Experimental results

composition	unit cell (measured)
CuFe(OH)(H2O)4(SO4)2 (guildite)	a = 9.79 Å, b = 7.13 Å, c = 7.26 Å
MgCl2 (R-3m, CdCl2 type)	c = 17.59 Å